Experimental results

As measured, CaSO4 (Cmcm, at 589 nm, anhydrite, greatest principal value, 373 K) is found to have a refractive index of 1.6.